Values from experiment

compound & method & formation enthalpy [kcal/mol] \\
\hline
AlP (298 K) & experiment & -39.8 \\
ScN (298 K) & experiment & -75 \\
NiTiO3 (298 K) & experiment & -287.35 \\
HAuCl4(H2O)4 (298.15 K) & experiment & -355.9 \\
BeBr2 (298 K) & experiment & -84.5 \\
AuBr (298 K) & experiment & -3.4 \\
CaOCl2(H2O)1 (298 K) & experiment & -249.1 \\
Na2SO4 & experiment & -328.59 \\